Experimental results

compound, source, density [g/cm³]
"Co3(AsO4)2(H2O)8 (erythrite, natural mineral)", experimental, 3.09
Mo2C (P63/mmc), experimental, 8.9
Tm2O3, experimental, 8.9
"Ca1.5Nd0.5MnO4 (orthorhombic, calculated from lattice constants)", experimental, 4.89
"Gd (α, hexagonal, 293 K)", experimental, 7.895
"Hf2TlC (P63/mmc, M2AX (211 MAX phase), theoretical density from lattice parameters)", experimental, 13.65
"ZnI2 (cubic, 287.35 K)", experimental, 4.666
Eu5In2Sb6 (theoretical density from unit cell), experimental, 6.77
"Ca (rounded value, 298 K)", experimental, 1.5
"CoO (Fm-3m, halite type)", experimental, 6.48
"Cu5Se4 (athabascaite, calculated from X-ray cell)", experimental, 6.59
"MgAl2O4 (spinel, given as specific gravity)", experimental, 3.6